GaAs (thermal activation energy, copper-related centre, for Cu) | lab-measured | defect level above the valence band 0.45 eV
Si (donor, substitutional, mean of 4 results, for Co) | lab-measured | defect level above the valence band 0.4 eV
Si (acceptor, for Zn) | lab-measured | defect level above the valence band 0.66 eV
Si (+/++ transition, emission activation energy, for vacancy) | lab-measured | defect level above the valence band 0.14 eV
Ge (shallow acceptor, for In) | lab-measured | defect level above the valence band 0.0116 eV
GaN (one of four reported levels, for Mg) | lab-measured | defect level above the valence band 0.16 eV
GaAs (doubly charged copper (Cu2-) level, for Cu) | lab-measured | defect level above the valence band 0.45 eV
Si (p-type, B-doped Czochralski, after rapid thermal processing, for vacancy-carbon-oxygen complex) | lab-measured | defect level above the valence band 0.34 eV
SiC (P63mc, 6H, acceptor, activation energy, for B) | lab-measured | defect level above the valence band 0.39 eV
Si (substitutional Mn, single donor (0/+) transition, for Mn) | lab-measured | defect level above the valence band 0.39 eV
Al2O3 (sapphire, acceptor, thermal energy to free trapped hole, compensated crystals after UV excitation, for Mg, 220 to 300 K) | lab-measured | defect level above the valence band 0.7 eV
InSb (acceptor, first level, for Ag) | lab-measured | defect level above the valence band 0.023 eV
C (diamond, acceptor, for B) | lab-measured | defect level above the valence band 0.37 eV
GaAs (acceptor, 2-/3- transition, for Ga vacancy) | lab-measured | defect level above the valence band 1.33 eV
Si (+/0 transition, 3 MeV proton irradiated, for interstitial carbon-interstitial oxygen pair) | lab-measured | defect level above the valence band 0.349 eV
Ge (acceptor, for B, 300 K) | lab-measured | defect level above the valence band 0.0104 eV
CdTe (acceptor, Cl ion implanted, for A-center) | lab-measured | defect level above the valence band 0.12 eV
Si (for Hg) | lab-measured | defect level above the valence band 0.39 eV
Si (approximate, for FeB pair) | lab-measured | defect level above the valence band 0.1 eV
Si (acceptor, for Ni, 300 K) | lab-measured | defect level above the valence band 0.77 eV
ZnSe (deep acceptor, for Cu) | lab-measured | defect level above the valence band 0.6 eV
Ge (acceptor, for Ga) | lab-measured | defect level above the valence band 0.011 eV
Si (double acceptor, first ionisation level, for Zn) | lab-measured | defect level above the valence band 0.31 eV
InSb (acceptor, for Ge) | lab-measured | defect level above the valence band 0.00925 eV
Cd0.9Mn0.1Te (acceptor, using assumed donor energies, for As) | lab-measured | defect level above the valence band 0.12 eV
GaN (P63mc, wurtzite, acceptor, Ga site, second of three levels, for Zn) | lab-measured | defect level above the valence band 0.4 eV
GaAs (F-43m, zincblende, acceptor, for Li) | lab-measured | defect level above the valence band 0.05 eV
Si (donor, for Cu) | lab-measured | defect level above the valence band 0.41 eV
Ge (Fd-3m, diamond, acceptor, for Ga) | lab-measured | defect level above the valence band 0.0108 eV
GaAs (film, hole trap in Be-doped p-type, beta-irradiated; proposed assignment, for As vacancy-As interstitial pair) | lab-measured | defect level above the valence band 0.3 eV
CdTe (acceptor, approximate, for Cd vacancy-donor impurity complex) | lab-measured | defect level above the valence band 0.15 eV
Si (interstitial Cr with substitutional B, for Cr-B pair) | lab-measured | defect level above the valence band 0.29 eV